Measured properties

| compound | activation energy of diffusion [kJ/mol], lab-measured |
|---|---|
| Fe (α, paramagnetic Q; ferromagnetic Q(1+0.23s^2), for Co, 859 to 1173 K) | 251 |
| Ni (for Au, 973 to 1348 K) | 230.3 |
| Ag0.985Ge0.015 (polycrystal, for Ag, 973 to 1123 K) | 184.2 |
| Co96Cr4 (polycrystal, for Co, 1373 to 1623 K) | 275.5 |
| Cr2O3 (representative literature value, for O) | 416 |
| Sn (body-centred tetragonal, for Ag, in the basal plane, 403 to 503 K) | 77 |
| Fe (Im-3m, α, approximate value, for C) | 84 |
| PbS (Fm-3m, sodium chloride, representative literature value, for S) | 135 |
| NaAlSiO4 (nepheline, for He) | 131 |
| Zr (α, for N, 923 to 1123 K) | 226 |
| Fe (Im-3m, bcc, paramagnetic state, for Fe) | 242.8 |
| Ti (α, for Ni, along c, 877 to 1100 K) | 141.8 |